Experiment gives Fe11N (austenite, Fe site with two nearest N atoms, for Fe) a quadrupole splitting of 0.75 mm/s. Experiment gives SnF2 (for Sn) a quadrupole splitting of 2.2 mm/s. Experiment gives Ba(SnF3)2 (for Sn, 80 K) a quadrupole splitting of 1.9 mm/s. Experiments find that BiFeO3 (R3c, powder, R3c perovskite, submicrometre powder, from magnetically split sextet, for Fe, 298 K) has a quadrupole splitting of 0.18 mm/s. Experiments find that SnHPO3 (for Sn) has a quadrupole splitting of 1.6 mm/s. Experiments find that Fe0.9O (Fe2+, for Fe) has a quadrupole splitting of 0.3 mm/s. Experiment gives Sn2ClF3 (for Sn, 80 K) a quadrupole splitting of 1.3 mm/s. Experiments find that ZnGa2Te4 (for Te) has a quadrupole splitting of 3.5 mm/s. Experiment gives YCo2Fe2B (6i site, for Fe, 78 K) a quadrupole splitting of 0.86 mm/s. Experiment gives Cu3SnS4 (for Sn) a quadrupole splitting of 0.64 mm/s. Experiments find that DyRhSn (P-62m, Fe2P type, total splitting eqQ/2, for Sn, 295 K) has a quadrupole splitting of 0.65 mm/s. Experiments find that Cu0.5Co0.5Fe1.99Gd0.01O4 (powder, spinel, B site, magnetic sextet, for Fe, 298 K) has a quadrupole splitting of 0.039 mm/s. Experiment gives FeSe2 (marcasite, octahedral Fe2+, for Fe, 298 K) a quadrupole splitting of 0.58 mm/s. Experiment gives BaFe2S3 (for Fe, 78 K) a quadrupole splitting of 0.67 mm/s. Experiment gives CsFeF4 (α, magnetically ordered state, for Fe, 4.2 K) a quadrupole splitting of 1.5 mm/s. Experiments find that Fe(BF4)2(H2O)6 (deuterated, for Fe, 298 K) has a quadrupole splitting of 1.3 mm/s. Experiment gives FeO (for Fe, 300 K) a quadrupole splitting of 0.6 mm/s. Experiment gives Fe0.66Ti0.34 (for Fe, 298 K) a quadrupole splitting of 0.4 mm/s. Experiment gives KAu(CN)2I2 (liquid helium temperature, for Au) a quadrupole splitting of 5.9 mm/s. Experiments find that ErCrO3 (57Fe probe in the chromite, for Fe, 296 K) has a quadrupole splitting of 0.18 mm/s. Experiment gives K3Fe(CN)6 (for Fe, 300 K) a quadrupole splitting of 0.26 mm/s. Experiments find that BaFe10.5Mn1.5O19 (powder, hexaferrite, 12k site, component 2, magnetic sextet, for Fe, 300 K) has a quadrupole splitting of 0.38 mm/s. Experiment gives FeS2 (Pa-3, pyrite, pyrite in untreated pyrite/pyrrhotite rock, for Fe) a quadrupole splitting of 0.59 mm/s. Experiment gives (Fe2O3)0.65(SrO)0.35 (amorphous, paramagnetic doublet, for Fe, 299 K) a quadrupole splitting of 0.92 mm/s.